According to lab measurements, InP (approximate value, 298 K) has a band gap of 1.3 eV.
According to lab measurements, CdSe (P63mc, wurtzite) has a band gap of 1.84 eV.